Experimental results

MgSO4(H2O) (kieserite) | lab-measured | density 2.5 g/cm³